Laboratory data

composition, source, Knoop hardness [kgf/mm²]
Al2O3 (sapphire), lab-measured, 2100